According to lab measurements, HgNd (Pm-3m, CsCl type, 298 K) has a unit cell of a = 3.78 Å. According to lab measurements, Pr2Ni2Ga (Mo2NiB2 type) has a unit cell of a = 5.51 Å, b = 8.52 Å, c = 4.29 Å. In the laboratory, GaSe (P63/mmc, β (GaS type), β assignment uncertain) shows a unit cell of c = 16.02 Å. In the laboratory, Tl3VS4 (I-43m, cubic) shows a unit cell of a = 7.5 Å. According to lab measurements, W3Re (Pm-3n, film, A15) has a unit cell of a = 5.02 Å. According to lab measurements, Lu2O2SO4 (powder) has a unit cell of a = 13.04 Å, b = 4.1 Å, c = 7.93 Å. According to lab measurements, YVO4 (I41/amd, wakefieldite) has a unit cell of a = 7.11 Å, c = 6.29 Å. According to lab measurements, Ni3Ta (polycrystal, orthorhombic, phase within multiphase Ni-Al-Ta alloy, dissolves about 2-3 at.% Al) has a unit cell of a = 5.08 Å. In the laboratory, Na4P2O7 (hexagonal) shows a unit cell of a = 10.79 Å, c = 13.49 Å. In the laboratory, Ti2.3Co20.7B6 (Fm-3m, 298 K) shows a unit cell of a = 10.52 Å. In the laboratory, PrAlO3 (rhombohedral, hexagonal cell) shows a unit cell of a = 5.33 Å, c = 12.97 Å. In the laboratory, LaCrO3 (orthorhombic perovskite, 298 K) shows a unit cell of a = 5.48 Å, b = 5.51 Å, c = 7.76 Å. According to lab measurements, KCuBr3 has a unit cell of a = 4.28 Å, b = 14.43 Å. In the laboratory, Eu2O3 (B-type) shows a unit cell of a = 14.12 Å, b = 3.6 Å, c = 8.8 Å. In the laboratory, Ga (orthorhombic, 298 K) shows a unit cell of a = 4.51 Å, b = 4.52 Å, c = 7.64 Å. In the laboratory, Os(NO)(NH3)4Cl3 (I4mm) shows a unit cell of a = 7.37 Å, c = 8.47 Å. According to lab measurements, Pu (γ (orthorhombic), high-temperature phase, above 215 C) has a unit cell of a = 3.16 Å, b = 5.77 Å, c = 10.16 Å. In the laboratory, Ce (β, hexagonal, 298 K) shows a unit cell of a = 3.67 Å, c = 11.8 Å. In the laboratory, LaPdP (P63/mmc, Ni2In type) shows a unit cell of a = 4.27 Å, c = 7.91 Å. According to lab measurements, (Cr0.53Fe0.47)1.20Sb (P63/mmc, partially filled Ni2In type) has a unit cell of a = 4.15 Å, c = 5.37 Å. According to lab measurements, Mn1.5PMo12O40(H2O)29 (Fd-3m, cubic, structure type B) has a unit cell of a = 23.11 Å. In the laboratory, Sb2VO5 (stibivanite, monoclinic) shows a unit cell of a = 17.99 Å, b = 4.79 Å, c = 5.5 Å. According to lab measurements, YbNi3Al9 (R32, powder, ErNi3Al9 type) has a unit cell of a = 7.27 Å, c = 27.36 Å. In the laboratory, GdCo5 (P6/mmm, CaZn5 type) shows a unit cell of a = 4.98 Å, c = 3.97 Å. According to lab measurements, LaMnO3 (orthorhombic) has a unit cell of a = 5.74 Å. According to lab measurements, AgInSe2 (I-42d, chalcopyrite) has a unit cell of a = 6.09 Å, c = 11.71 Å. In the laboratory, Sr(Co0.5U0.5)O3 ((NH4)3FeF6 type) shows a unit cell of a = 8.19 Å. According to lab measurements, Ni13P3Sn8 (T4, Ni13P3Sn8 type, triclinic) has a unit cell of c = 13.2 Å. According to lab measurements, MgFe2O4 (Fd-3m, powder, spinel, 298 K) has a unit cell of a = 8.38 Å. According to lab measurements, ZnGa2Te4 (I-4) has a unit cell of a = 5.93 Å, c = 11.8 Å. In the laboratory, Na2PrO3 (β, hexagonal cell) shows a unit cell of a = 3.41 Å, c = 16.44 Å. In the laboratory, CeO2 (Fm-3m, powder, fluorite, calcined powder before redox cycling) shows a unit cell of a = 5.41 Å.